Measured properties

- Kr (solid): vacancy formation energy (measured) 7.4 kJ/mol
- Al: vacancy formation energy (measured) 68 kJ/mol
- Ni: vacancy formation energy (measured) 150 kJ/mol
- Ag (for Ag): vacancy formation energy (measured) 101 kJ/mol